Experimental results

Fe (Fm-3m, austenite (fcc), Fe-C alloy, 0.2% C, for C, 1123 to 1573 K) was studied experimentally, and its activation energy of diffusion equals 1.5568 eV.
MoSi2 (for Si, in the basal plane) was studied experimentally, and its activation energy of diffusion equals 1.93 eV.